compound, source, density [g/cm³]
NH4I (298 K), experimental, 2.514
"Gd2O2S (ceramic, Pr,Ce,F-doped)", experimental, 7.34
Cu(NO3)2(H2O)6 (rhombic), experimental, 2.07
"(NH4)4UF8 (C2/c, directly measured density)", experimental, 2.96
"CaF2 (polycrystal, hot-pressed, 99.998% dense)", experimental, 3.1793
"LiAlSi2O6 (P43212, β-spodumene)", experimental, 2.365
"Mg5Tl2 (Ibam, powder, Mg5Ga2 type)", experimental, 5.43
"CaSrSi4 (P-3m1, directly measured density)", experimental, 2.93
S, experimental, 2.085
"OsP2 (Pnnm, loellingite, 298 K)", experimental, 9.531
"Na2Ca2(CO3)3 (Amm2, shortite, 298 K)", experimental, 2.61
KAlSi3O8 (microcline), experimental, 2.567
"ZnO (P63mc, zincite, from specific gravity)", experimental, 5.68
KClO3 (273 K), experimental, 2.3467
"TiC (face-centered cubic, theoretical (fully dense))", experimental, 4.92
SiO2 (stishovite), experimental, 4.291